| composition | density [g/cm³], experimental |
|---|---|
| (NH4)2Mg(SO4)2(H2O)6 (boussingaultite) | 1.722 |